Measured properties

LiNbO3 (X-cut, clamped, along a) was studied experimentally, and its static permittivity equals 44.
LaAlO3 (at 7.34 GHz, 300 K) was studied experimentally, and its static permittivity equals 22.6.
BaCO3 (witherite) was studied experimentally, and its static permittivity equals 7.5.
As measured, K0.49125Na0.49125Bi0.0175Nb0.9825Sc0.0175O3 (ceramic) is found to have a static permittivity of 1000.
As measured, LiTaO3 (along a) is found to have a static permittivity of 53.5.
SiO2 (amorphous, fused quartz, at 10 GHz, 298 K) was studied experimentally, and its static permittivity equals 3.8.
As measured, GaAs (zincblende, unclamped) is found to have a static permittivity of 12.5.
As measured, CdSnP2 (I-42d, chalcopyrite, in the basal plane) is found to have a static permittivity of 11.8.
As measured, Gd2O3 is found to have a static permittivity of 17.
As measured, MgCo3Nb2O9 (ceramic, corundum-type, at microwave frequencies) is found to have a static permittivity of 15.2.
GaAs was studied experimentally, and its static permittivity equals 12.6.
ZnO (longitudinal-mode transducer) was studied experimentally, and its static permittivity equals 8.8.
As measured, Dy(Mg0.5Ti0.5)O3 (ceramic, microwave frequency) is found to have a static permittivity of 23.
As measured, CaCO3 (R-3c, calcite, in the basal plane) is found to have a static permittivity of 8.78.
(Mg0.6Zn0.4)0.95Co0.05TiO3 (ceramic, microwave frequency) was studied experimentally, and its static permittivity equals 19.6.
As measured, CaCO3 (aragonite, at about 100 MHz, along c) is found to have a static permittivity of 6.55.